Values from experiment

[experimental] Sc2O3 (amorphous, film, 23 nm solution-processed film annealed at 350 C): breakdown field = 9 MV/cm
[experimental] SiC (P63mc, 4H): breakdown field = 2 MV/cm
[experimental] SiO2 (amorphous, film, thermal oxide, approximate): breakdown field = 14 MV/cm
[experimental] TiO2 (film): breakdown field = 0.2 MV/cm
[experimental] Zr0.45Sn0.06Ti0.48O2 (film, PEALD film in Pt/Pt MIM capacitor): breakdown field = 3.32 MV/cm
[experimental] ZrO2 (film, wet anodized): breakdown field = 4 MV/cm
[experimental] RbI (along [100], 300 K): breakdown field = 0.5 MV/cm
[experimental] Al2O3 (film, anodized or evaporated): breakdown field = 4 MV/cm
[experimental] SiO2 (amorphous, fused quartz, dielectric strength at 1 MHz, 293 K): breakdown field = 0.16 MV/cm
[experimental] Ge: breakdown field = 0.1 MV/cm
[experimental] SiC (wurtzite): breakdown field = 2 MV/cm
[experimental] NaF (along [100], 298 K): breakdown field = 2.4 MV/cm
[experimental] Al2O3 (film, 15 nm ALD film, annealed 300 C in forming gas): breakdown field = 7 MV/cm
[experimental] PbTiO3 (film): breakdown field = 0.5 MV/cm
[experimental] GaAs (approximate value, 298 K): breakdown field = 0.4 MV/cm
[experimental] AlN (film, polycrystalline laser CVD film): breakdown field = 3 MV/cm
[experimental] SiO2 (amorphous, film, thermal oxide grown on n-type 3C-SiC, 298 K): breakdown field = 8 MV/cm
[experimental] SiO2 (amorphous, quartz glass fibre, 99.9% pure): breakdown field = 0.37 MV/cm
[experimental] Ta2O5 (typical value): breakdown field = 5 MV/cm
[experimental] Ta2O5 (film, anodized film, 1 um thick): breakdown field = 6 MV/cm
[experimental] SrBi2Ta2O9 (film, ferroelectric memory device film, typical thickness 800 nm): breakdown field = 3.8 MV/cm
[experimental] SiC (F-43m, 3C): breakdown field = 1 MV/cm
[experimental] BN (P63/mmc, hexagonal, exfoliated HPHT crystal, controlled humidity, along c): breakdown field = 12 MV/cm
[experimental] AlN: breakdown field = 0.17 MV/cm